Reported measurements

Measurements on SrTl yield a unit cell of a = 4.03 Å. Measurements on K1.88NbWO6 (Fd-3m, powder) yield a unit cell of a = 10.53 Å. By experiment, one obtains for La3Te4 (I-43d, Th3P4 type) a unit cell of a = 9.63 Å. By experiment, one obtains for CeNi3 (hP24) a unit cell of a = 4.98 Å, c = 16.54 Å. Measurements on CdGa2Te4 (I-4, thiogallate type, annealed at 600 C, along c) yield a unit cell of c = 11.88 Å. By experiment, one obtains for Cs2Mn2(BeF4)3 (P213, langbeinite type) a unit cell of a = 10.38 Å. Measurements on Y2O2SO4 (powder) yield a unit cell of a = 13.28 Å, b = 4.14 Å, c = 8.02 Å. By experiment, one obtains for Ge (diamond-type cubic) a unit cell of a = 5.66 Å. By experiment, one obtains for Pb2Sr2AmCu3O8 (powder) a unit cell of a = 5.41 Å, b = 5.46 Å, c = 15.82 Å. By experiment, one obtains for KNbF6 (P-4c2, tetragonal) a unit cell of a = 5.18 Å, c = 10.05 Å. Measurements on Cs2PdCl6 (cubic) yield a unit cell of a = 10.16 Å. By experiment, one obtains for YbFBr (P4/nmm, PbFCl type) a unit cell of a = 3.98 Å, c = 7.55 Å.